| compound | unit cell, lab-measured |
|---|---|
| LiNiO2 (R-3m, α-NaFeO2 type) | a = 2.878 Å, c = 14.19 Å |
| Pa (α, body-centred tetragonal, 298 K) | a = 3.929 Å, c = 3.241 Å |
| H2O (P42/nmc, ice VI, 98 K) | a = 6.27 Å, c = 5.79 Å |
| GdCo3 (R-3m, PuNi3 type) | a = 5.039 Å, c = 24.52 Å |
| Cr2CdO4 (Fd-3m, spinel) | a = 8.58 Å |
| Cu2.1Mn0.9SnSe4 (tetragonal) | a = 5.76 Å, c = 11.37 Å |
| CaU2Si6O19(H2O)5 (haiweeite) | b = 7.05 Å |
| CrP (MnP type) | a = 5.362 Å, b = 3.113 Å, c = 6.018 Å |
| BaBi4Ti4O15 | c = 41.6 Å |
| Na1.85Y0.05SO4 (P63mc, hexagonal high-temperature α-Na2SO4 type) | a = 5.345 Å, c = 7.146 Å |
| TiAu2 | c = 8.538 Å |
| Fe0.1V0.9 (bcc) | a = 3 Å |
| NiMn3O7(H2O)3 (ernienickelite) | a = 7.514 Å, c = 20.52 Å |
| CdCl2 (hexagonal cell) | a = 3.854 Å, c = 17.46 Å |
| Ti1.170S2 (P-3m1, 8-layer hexagonal) | a = 3.42 Å, c = 22.88 Å |
| CuO (powder, PEG-assisted synthesis, calcined at 400 °C, 51 nm crystallites) | a = 4.684 Å, b = 3.427 Å, c = 5.117 Å |
| FePO4(H2O)2 (phosphosiderite) | a = 5.33 Å, b = 9.809 Å, c = 8.714 Å |
| GdCo4B (P6/mmm, CeCo4B type, 298 K) | c = 6.901 Å |
| Al2O3 (γ, tripled supercell of the spinel-related cell) | a = 23.7 Å |
| Cu2BaSnSe4 (orthorhombic) | c = 6.753 Å |
| Ba0.97Dy0.03Ti0.97Sc0.03O3 (ceramic, tetragonal) | a = 4.008 Å, c = 4.022 Å |
| Ni5SnB2O10 | a = 9.302 Å, b = 6.089 Å, c = 12.28 Å |
| Ba(Zn0.5Re0.5)O3 (Fm-3m, (NH4)3FeF6 type) | a = 8.106 Å |
| In0.58Ga0.42As0.9P0.1 (F-43m, zinc blende, on InP) | a = 5.87 Å |